When Co0.561Ga0.439 (slow-cooled) is measured, the Curie-Weiss temperature is 105 K.
Researchers measured Li2MnF5 (powder) and found that its Curie-Weiss temperature is -66 K.
When MnCr2S4 (spinel, linear extrapolation of inverse susceptibility up to 800 K) is measured, the Curie-Weiss temperature is -27 K.
When Er (P63/mmc, hcp) is measured, the Curie-Weiss temperature is 41.6 K.